Experimental results

## Ta (Im-3m, polycrystal, bcc)
Measured results
pressure derivative of the bulk modulus: 3.2

## CsI (Pm-3m, CsCl type, adiabatic modulus, 286 K)
Measured results
pressure derivative of the bulk modulus: 5.46

## BeO
Measured results
pressure derivative of the bulk modulus: 4.5

## Se
Measured results
pressure derivative of the bulk modulus: 2.7

## TaN
Measured results
pressure derivative of the bulk modulus: 4.7

## RbMnF3 (perovskite, adiabatic)
Measured results
pressure derivative of the bulk modulus: 4.92

## KCl (Fm-3m, NaCl structure, isothermal, dB_T/dP, 298 K)
Measured results
pressure derivative of the bulk modulus: 5.46

## SrF2 (Fm-3m, fluorite, adiabatic modulus, 295 K)
Measured results
pressure derivative of the bulk modulus: 4.76

## Pb
Measured results
pressure derivative of the bulk modulus: 5.4

## Gd (P63/mmc, hcp)
Measured results
pressure derivative of the bulk modulus: 4.8

## Ti (P63/mmc, α)
Measured results
pressure derivative of the bulk modulus: 3.9

## Fe3C (ferromagnetic, Vinet fit)
Measured results
pressure derivative of the bulk modulus: 6.7

## Fe2O3 (hematite)
Measured results
pressure derivative of the bulk modulus: 4.53

## Re
Measured results
pressure derivative of the bulk modulus: 4.05

## (Mg0.91Fe0.09)2SiO4 (Fd-3m, ringwoodite, isothermal, high-temperature Birch-Murnaghan fit, bulk modulus fixed at 187 GPa)
Measured results
pressure derivative of the bulk modulus: 4.4

## C60 (fcc, fitted with B(0) = 11.6 GPa, 298 K)
Measured results
pressure derivative of the bulk modulus: 6.9